{"formula": "LiTaO3 (trigonal, congruent composition)", "source": "lab-measured", "spontaneous polarisation [μC/cm²]": 50}
{"formula": "KH2PO4 (100 K)", "source": "lab-measured", "spontaneous polarisation [μC/cm²]": 4.7}
{"formula": "GdMn2O5 (orthorhombic, along b)", "source": "lab-measured", "spontaneous polarisation [μC/cm²]": 0.36}
{"formula": "RbFe(MoO4)2 (trigonal, magnetically induced, below ferroelectric transition)", "source": "lab-measured", "spontaneous polarisation [μC/cm²]": 0.0005}
{"formula": "Ba0.25Sr0.75Nb2O6 (P4bm)", "source": "lab-measured", "spontaneous polarisation [μC/cm²]": 31.3}
{"formula": "Pb(Mn0.3333Nb0.6667)0.06(Zr0.45Ti0.55)0.94O3 (film, tetragonal perovskite, saturation polarisation from hysteresis loop at 1 kHz, along c)", "source": "lab-measured", "spontaneous polarisation [μC/cm²]": 60}
{"formula": "K4Fe(CN)6(H2O)3 (along [101])", "source": "lab-measured", "spontaneous polarisation [μC/cm²]": 1.4}
{"formula": "BiFeO3 (film, perovskite)", "source": "lab-measured", "spontaneous polarisation [μC/cm²]": 60}